{"formula": "V (293 K)", "source": "measured", "unit cell": "a = 3.039 Å"}